Values from experiment

[measured] Ni (at 600 nm, mirror-like surface, 298 K): reflectance = 64.9 %
[measured] Bi (at 700 nm, native bismuth, maximum reflectance Rg of polished section): reflectance = 72.5 %
[measured] Nb (at 10000 nm, polished, rms roughness 0.19 um, 298 K): reflectance = 95 %
[measured] Ag2Se (at 470 nm, naumannite, orthorhombic): reflectance = 36.4 %
[measured] Pb4Bi6S13 (at 640 nm, cannizzarite, R2, higher of two polarisations, natural mineral): reflectance = 49.2 %
[measured] Cr (at 500 nm, 298 K): reflectance = 70 %
[measured] CuFe2S3 (at 546 nm, isocubanite, natural mineral, polished section): reflectance = 35.2 %
[measured] Ru (at 600 nm, electropolished): reflectance = 70.8 %
[measured] Fe (at 200 nm): reflectance = 26 %
[measured] Rh (at 10600 nm): reflectance = 98 %
[measured] Pd2Si (film, at 644 nm, 298 K): reflectance = 28 %
[measured] CuS (P63/mmc, at 540 nm, covellite, minimum): reflectance = 7 %